Laboratory data

compound	thermal conductivity (measured) [W/(m K)]
Si (300 K)	163
TiS2 (lattice part, textured sample, in-plane, in the basal plane, 323 K)	2.5
Mg1.8Fe0.2SiO4 (Pnma, olivine, lattice part, extrapolated to 1 bar from high-pressure data, 298 K)	4.1
C (Fd-3m, diamond, CVD diamond)	400
SiB4	9.8
PbTe (Fm-3m, rock salt, lattice part, 298 K)	2
Cu (332 K)	384
Bi4Ge3O12 (I-43d, eulytine, 300 K)	2.6
NiO (298 K)	45
C (Fd-3m, diamond, type IIa)	2400
Mg (approximate)	159
Fe (573 K)	56
Tl4SnTe3 (polycrystal, lattice part, hot-pressed)	0.29
La3Ga5SiO14 (Nd-doped laser crystal, along c)	1.7
Cr2AlC (211 MAX phase, lattice part, 298 K)	14
Cu (pure, 293 K)	393